The band gap of LaPt₃P is 0 eV, as it is metallic.

LaCrO₃ has a 3.21 eV band gap.